Experimental results

Experiments find that Yb0.05Y0.95AlO3 (along a, 200 K) has a thermal conductivity of 9.9 W/(m K). Experiment gives ThO2 (single crystal or low-porosity sintered, 1273 K) a thermal conductivity of 3.3 W/(m K). Experiment gives ZrO2 (ceramic, monoclinic, undoped, 1273 K) a thermal conductivity of 2.6 W/(m K). Experiments find that Ni (293 K) has a thermal conductivity of 90.03 W/(m K). Experiments find that MgO (373 K) has a thermal conductivity of 34.3 W/(m K). Experiment gives CsAl(SO4)2(H2O)12 (293 K) a thermal conductivity of 0.677 W/(m K). Experiment gives ZrO2 (ceramic, monoclinic, undoped, 298 K) a thermal conductivity of 7.1 W/(m K). Experiment gives C (film, diamond, through-thickness, 16 um thick CVD film, 298 K) a thermal conductivity of 26 W/(m K). Experiments find that Ni0.7488Al0.2512 (polycrystal, nominal composition, 300 K) has a thermal conductivity of 31.31 W/(m K). Experiments find that Mo2B5 (ceramic, pressed and sintered, 298 K) has a thermal conductivity of 27 W/(m K). Experiment gives Pt (commercially pure, annealed, 273 to 373 K) a thermal conductivity of 66.1 W/(m K). Experiments find that Ce (273 to 373 K) has a thermal conductivity of 13 W/(m K). Experiment gives Cu0.686Zn0.314 (approximate, composition converted from wt%, 273 K) a thermal conductivity of 110 W/(m K). Experiment gives Mg (at 0 or 20 °C) a thermal conductivity of 172 W/(m K). Experiment gives Fe (Armco iron, 99.92% pure, 83 K) a thermal conductivity of 170 W/(m K). Experiment gives BeO (ceramic, 99.5% purity, 393 K) a thermal conductivity of 208 W/(m K).